composition & method & melting point [°C] \\
\hline
HF (solid) & experiment & -83.2 \\